Q: What Schottky barrier for electrons has been measured for Si ((111) face, epitaxial, (7x7) interface, with Pb)?
A: 0.7 eV.

Q: What Schottky barrier for electrons has been measured for GaAs (film, 1e+16 carriers per cm³, MOCVD-grown GaAs, metal deposited in UHV, with Tb)?
A: 0.75 eV.

Q: What Schottky barrier for electrons has been measured for SiC (film, (0001) face, 2.7e+18 carriers per cm³, 6H, n-type epilayer, Si-face, as-deposited Ti/TiN/Pt contact, with Ti)?
A: 0.8 eV.

Task: give the experimental result for SiC (P63mc, (0001) face, 6H, n-type, Si-face, with Re, 298 K).
Answer: Schottky barrier for electrons 0.8 eV

Task: give the experimental result for ZnO ((0001) face, Zn-polar, ideality factor 1.1, with Pt).
Answer: Schottky barrier for electrons 0.96 eV

Task: give the experimental result for Hg0.3Cd0.7Te (film, (111) face, n-type, chemically etched surface, with Pt).
Answer: Schottky barrier for electrons 0.69 eV

Q: What Schottky barrier for electrons has been measured for Si ((100) face, n-type, sulfur-passivated surface, with Al)?
A: 0.02 eV.

Q: What Schottky barrier for electrons has been measured for GaAs (after RTA, ideality factor 1.09, with TiSi2)?
A: 0.76 eV.